compound, source, activation energy of diffusion [kcal/mol]
"Ti (Im-3m, β (bcc), low-temperature range of non-Arrhenius data, for Cr, 1173 to 1523 K)", lab-measured, 35
"Fe (Im-3m, polycrystal, α, for W, 1028 to 1148 K)", lab-measured, 55
"H2O (ice, self-diffusion, for H2O)", lab-measured, 14
"Pb (for Pb, 379 to 597 K)", lab-measured, 28
"UN (Fm-3m, polycrystal, rock-salt, for N, 1773 to 2173 K)", lab-measured, 55
"Ni0.7944Mo0.2056 (for Co, 1323 to 1523 K)", lab-measured, 58
"Si (chemical diffusion, for He, 1443 to 1480 K)", lab-measured, 29
"Si (for Au, 973 to 1573 K)", lab-measured, 47
"Ag0.9013Pd0.0987 (for Ag, 988 to 1215 K)", lab-measured, 44
"Nb0.6Ti0.4 (chemical interdiffusion, smoothed against composition, for Nb, 1273 to 1863 K)", lab-measured, 57
"Pb (lattice self-diffusion, for Pb)", lab-measured, 26
"Ag (for Cd, 865 to 1210 K)", lab-measured, 42
"Pd0.5Ag0.5 (foil not annealed, for H)", lab-measured, 7.8
"Nb (for Ta, 1151 to 2668 K)", lab-measured, 99
"Co (polycrystal, β, for Co, 1323 to 1523 K)", lab-measured, 67
"KAl11O17 (P63/mmc, β-alumina, for K, in the basal plane, 473 to 673 K)", lab-measured, 5.4